formula	Young's modulus (experimental) [GPa]
Si (indentation modulus, N-doped Czochralski wafer, Hi-Lo-Hi annealed, nanoindentation)	189.2
Si (derived from measured elastic constants, along [110])	168
NiCoFeCr (fcc)	232.9
Al (approximate rounded value)	70